Researchers measured Mg (enthalpy of atomisation) and found that its cohesive energy is 149 kJ/mol.

Researchers measured Mo (heat of sublimation at 298 K, 298 K) and found that its cohesive energy is 658.7 kJ/mol.

When Bi (sublimation enthalpy at 298 K, 298 K) is measured, the cohesive energy is 207.1 kJ/mol.

Researchers measured Zn (enthalpy of atomisation at 298.15 K, 298.15 K) and found that its cohesive energy is 130.73 kJ/mol.

When C (graphite, standard enthalpy of atomisation at 298 K, 298 K) is measured, the cohesive energy is 715 kJ/mol.

Researchers measured Mo (atomisation enthalpy at 298 K, from standard state, 298 K) and found that its cohesive energy is 658.1 kJ/mol.

Researchers measured Na (standard enthalpy of atomisation) and found that its cohesive energy is 107.5 kJ/mol.

Researchers measured Cs (standard enthalpy of sublimation) and found that its cohesive energy is 78 kJ/mol.

When S (standard enthalpy of atomisation from the element's standard state, not 0 K energy) is measured, the cohesive energy is 277 kJ/mol.

When P (standard enthalpy of atomization) is measured, the cohesive energy is 315 kJ/mol.

When Co (bulk heat of sublimation) is measured, the cohesive energy is 426.7 kJ/mol.

When Th (atomisation enthalpy at 298 K, 298 K) is measured, the cohesive energy is 598.3 kJ/mol.

When Ag (Fm-3m, fcc, standard enthalpy of atomisation) is measured, the cohesive energy is 286.2 kJ/mol.

Researchers measured P (enthalpy of atomization from standard state, 298 K) and found that its cohesive energy is 314.6 kJ/mol.

Researchers measured Sn (Fd-3m, grey tin (diamond), standard enthalpy of atomisation, 298 K) and found that its cohesive energy is 304.2 kJ/mol.

Researchers measured Gd (hexagonal, heat of sublimation, 298 K) and found that its cohesive energy is 402.3 kJ/mol.

Researchers measured Li (extrapolated to the melting point) and found that its cohesive energy is 160 kJ/mol.

When Ta (enthalpy of atomization at room temperature, 298 K) is measured, the cohesive energy is 782 kJ/mol.

When Ru (P63/mmc, hcp, heat of atomization at 298 K, 298 K) is measured, the cohesive energy is 670 kJ/mol.

When Al (standard enthalpy of atomisation, 298 K) is measured, the cohesive energy is 330 kJ/mol.

Researchers measured Te (atomisation enthalpy at 298 K, 298 K) and found that its cohesive energy is 196.6 kJ/mol.

Researchers measured Zn (standard atomisation enthalpy at 298 K, 298.15 K) and found that its cohesive energy is 130.5 kJ/mol.

Researchers measured Cu (enthalpy of atomization) and found that its cohesive energy is 338.3 kJ/mol.

When Ru (enthalpy of atomisation, 298 K) is measured, the cohesive energy is 650 kJ/mol.